When UCu3.8Ga1.2 (P6/mmm, CaCu5 type) is measured, the unit cell is a = 5.068 Å, c = 4.153 Å.
When CeCo3B2 (P6/mmm, 298 K) is measured, the unit cell is a = 5.057 Å.
When Na0.69Ca0.31Al1.31Si2.69O8 (plagioclase, natural, triclinic) is measured, the unit cell is a = 8.171 Å, b = 12.846 Å, c = 7.129 Å.
When MgO is measured, the unit cell is a = 4.216 Å.